Values from experiment

Zn (at 592 nm, along c) by measurement -> extinction coefficient 3.9961